Measured properties

| compound | melting point [°C], measured |
|---|---|
| Mo9O26 (high-temperature form II, incongruent (peritectic)) | 780 |
| W2B5 (P63/mmc, D8h, approximate) | 2300 |
| SrHo2S4 (orthorhombic) | 1930 |
| NpCl3 | 802 |
| CaBr2(H2O)6 (hexagonal) | 38.2 |
| Fe (δ) | 1538 |
| KCdI3 | 270 |
| Al2Te3 | 897 |
| PbO (Pca21, massicot, orthorhombic) | 890 |
| WB | 2660 |
| AlCl3 (under its own vapour pressure, above sublimation point) | 192.4 |
| B5H9 | -46 |
| NOHSO4 | 73.5 |
| Cs2TiCl6 (above 1 atm decomposition temperature) | 691 |
| CaF2 (Eu-doped) | 1403 |
| Ca3Al2O6 (Pm-3m, cubic, E9_1 type, incongruent) | 1535 |